Measured properties

formula & method & isomer shift [mm/s] \\
\hline
SnI4 (relative to SnO2, for Sn) & experiment & 1.55 \\
K4Fe(NCS)6(H2O)4 (relative to Fe metal, for Fe, 298 K) & experiment & 1.15 \\
KFeS2 (relative to metallic iron at 300 K, for Fe) & experiment & 0.18 \\
Fe2O3 (R-3c, hematite, relative to metallic iron; natural, in claystone, 6.1 m depth, for Fe) & experiment & 0.37 \\
Ag4Fe(CN)6 (relative to metallic iron, for Fe, 169 K) & experiment & -0.062 \\
Mg2Fe(CN)6 (relative to metallic iron, for Fe, 80 K) & experiment & -0.051 \\
Bi0.475Dy0.025Pb0.5Fe0.75Nb0.25O3 (P4mm, ceramic, tetragonal perovskite, against pure iron at 300 K; subspectrum S1, for Fe, 77 K) & experiment & 0.542 \\
AuCl (relative to Au in Pt source, for Au, 4.2 K) & experiment & -1.2 \\
Fe3S4 (greigite, relative to metallic Fe, sextet 2 of 2, for Fe, 298 K) & experiment & 0.42 \\
Mg5.7Fe1.3Si8O22(OH)2 (amphibole, relative to Fe; octahedral Fe2+, area fraction 0.07, for Fe, 298 K) & experiment & 1.16 \\
Fe2P2O7 (powder, against alpha-Fe; Fe2+ site 2 (27% area), for Fe, 295 K) & experiment & 1.2 \\
NiFeF5(H2O)7 (powder, Fe3+, both of two fitted sites, relative to metallic iron at RT, for Fe, 300 K) & experiment & 0.33 \\
Fe2O3 (maghemite, against metallic Fe, tetrahedral A site, for Fe, 80 K) & experiment & 0.36 \\
Na2Fe5Si8O24H2 (riebeckite, relative to Fe foil, Fe3+ at M(2), for Fe, 298 K) & experiment & 0.37 \\
MnTiO3 (II, relative to Fe metal; dilute Fe probe, for Fe, 298 K) & experiment & 1.07 \\
K2OsCl5N (36.2 keV line of 189Os, relative to 189Ir metal source, for Os) & experiment & -0.47 \\